W3Re
Bandgap: 0 eV

ReSi
Bandgap: 0 eV

MoRe
Bandgap: 0 eV

Re6S8Br2
Bandgap: 1.7 eV